[measured] InP: melting point = 1327 K
[measured] Mo: melting point = 2870 K
[measured] Li2ZrO3: melting point = 1873 K
[measured] Pa (cubic): melting point = 1853 K